Values from experiment

- Ti (polycrystal, β, for C, 1223 to 1923 K): activation energy of diffusion (experimental) 79.1 kJ/mol
- Fe (α, intragranular, 0.47% C, for C, 308 to 1073 K): activation energy of diffusion (experimental) 84 kJ/mol
- Cu2O (neutral copper vacancy term of two-term fit, pO2^(1/4) dependence, for Cu): activation energy of diffusion (experimental) 169.8 kJ/mol
- Ti (Im-3m, β, bcc, for Ti): activation energy of diffusion (experimental) 251.2 kJ/mol
- Fe (α (bcc), approximate, interstitial diffusion, for C): activation energy of diffusion (experimental) 85 kJ/mol
- TiO2 (in air, for Ti, along c): activation energy of diffusion (experimental) 250.6 kJ/mol
- Zr (P63/mmc, alpha, for N): activation energy of diffusion (experimental) 231 kJ/mol
- NaAlSiO4 (nepheline, 4He, natural mineral, excess 4He present, for He): activation energy of diffusion (experimental) 128 kJ/mol
- Cu (for Mn, 972 to 1253 K): activation energy of diffusion (experimental) 200 kJ/mol
- U (β, for H, 971 to 1023 K): activation energy of diffusion (experimental) 15.07 kJ/mol
- PuH2.62 (for H, 116 to 294 K): activation energy of diffusion (experimental) 11.5 kJ/mol
- Fe0.862Cr0.138 (for Cr, 1073 to 1673 K): activation energy of diffusion (experimental) 231.9 kJ/mol
- Th (β, 25-200 ppm O, for O, 1713 to 1973 K): activation energy of diffusion (experimental) 46.1 kJ/mol
- Fe3Al (A2/B2, approximate composition, for Zn): activation energy of diffusion (experimental) 221 kJ/mol
- Pb (for Ag, 398 to 598 K): activation energy of diffusion (experimental) 60.5 kJ/mol
- NiO (oxygen pressure 0.01 atm, for Fe, 1334 to 1514 K): activation energy of diffusion (experimental) 76.2 kJ/mol